Ga3Zr5 is a metal, with no band gap. CuGa3S5 has a 2.4 eV band gap.